Experiment gives BaZr0.1Ce0.7Y0.1Yb0.1O3 (perovskite, oxygen-deficient (O3-delta), in air, humidity not indicated, 1073 to 1373 K) a linear thermal expansion coefficient of 11.6 10⁻⁶/K.
Experiments find that MoC (300 to 1073 K) has a linear thermal expansion coefficient of 6.15 10⁻⁶/K.
Experiment gives VC (Fm-3m, B1) a linear thermal expansion coefficient of 6.55 10⁻⁶/K.
Experiment gives Al2O3 (ceramic, substrate ceramic, density 3.76 g/cm3) a linear thermal expansion coefficient of 6.7 10⁻⁶/K.
Experiments find that WC (hexagonal, in the basal plane, 293 to 1073 K) has a linear thermal expansion coefficient of 4.9 10⁻⁶/K.
Experiment gives GdB6 (mean from 293 K to the range 773-1073 K) a linear thermal expansion coefficient of 8.7 10⁻⁶/K.
Experiments find that LiCl (223 K) has a linear thermal expansion coefficient of 40.1 10⁻⁶/K.
Experiments find that Si4Al2O2N6 (ceramic, β-sialon) has a linear thermal expansion coefficient of 3 10⁻⁶/K.
Experiment gives Al2O3 (ceramic, representative engineering ceramic) a linear thermal expansion coefficient of 7.4 10⁻⁶/K.
Experiments find that Ca2MgSi2O7 (akermanite, along a, 293 to 693 K) has a linear thermal expansion coefficient of 10.7 10⁻⁶/K.
Experiments find that Cr2GeC (along a) has a linear thermal expansion coefficient of 12.9 10⁻⁶/K.
Experiments find that C (Fd-3m, diamond, gem-quality, 300 K) has a linear thermal expansion coefficient of 1 10⁻⁶/K.
Experiment gives Sr3B2SiO8 (powder, along b, 923 K) a linear thermal expansion coefficient of 23.2 10⁻⁶/K.
Experiments find that GeO2 (amorphous, fused) has a linear thermal expansion coefficient of 7.6 10⁻⁶/K.
Experiments find that SiO2 (amorphous, fused quartz, 273 to 373 K) has a linear thermal expansion coefficient of 0.5 10⁻⁶/K.
Experiment gives Al2O3 (ceramic, 99.8% Al2O3, 0.2% MgO, 96% dense, 293 to 1273 K) a linear thermal expansion coefficient of 8.1 10⁻⁶/K.
Experiments find that KNiF3 (cubic, from smoothed lattice parameters, 275.3 K) has a linear thermal expansion coefficient of 16.8 10⁻⁶/K.
Experiments find that AgCl (623 K) has a linear thermal expansion coefficient of 52.09 10⁻⁶/K.
Experiments find that Al2O3 (polycrystal, FP continuous fibre, parallel to fibre axis) has a linear thermal expansion coefficient of 7.5 10⁻⁶/K.
Experiments find that Zn (approximate value, in the basal plane) has a linear thermal expansion coefficient of 13 10⁻⁶/K.
Experiment gives SiC (ceramic, pressureless sintered, 3.00-3.10 g/cm3) a linear thermal expansion coefficient of 4.96 10⁻⁶/K.
Experiments find that BeAl2O4 (chrysoberyl, Cr-doped (alexandrite), along b, 298 K) has a linear thermal expansion coefficient of 6.1 10⁻⁶/K.
Experiments find that Ag (mean over range, 273 to 373 K) has a linear thermal expansion coefficient of 19.7 10⁻⁶/K.
Experiments find that BeAl2O4 (chrysoberyl, Cr-doped, along b) has a linear thermal expansion coefficient of 8.1 10⁻⁶/K.
Experiment gives Al2O3 (R-3c, ceramic, α, 99.9% pure, 3.96 g/cm3, grain size 1-6 um, 298 to 673 K) a linear thermal expansion coefficient of 7.4 10⁻⁶/K.
Experiment gives Yb2Si2O7 (ceramic, 298 to 1723 K) a linear thermal expansion coefficient of 3.91 10⁻⁶/K.
Experiments find that Zn (P63/mmc, hcp, along c) has a linear thermal expansion coefficient of 61.8 10⁻⁶/K.
Experiment gives KF (100 to 600 K) a linear thermal expansion coefficient of 33.1 10⁻⁶/K.
Experiments find that Al2O3(H2O)3 (α-Al2O3·3H2O, along perpendicular to (001), 298 to 373 K) has a linear thermal expansion coefficient of 15.4 10⁻⁶/K.
Experiment gives TlCl (cubic) a linear thermal expansion coefficient of 52.7 10⁻⁶/K.
Experiments find that Os (along a, 400 K) has a linear thermal expansion coefficient of 4.3 10⁻⁶/K.
Experiments find that WC (hexagonal) has a linear thermal expansion coefficient of 4.42 10⁻⁶/K.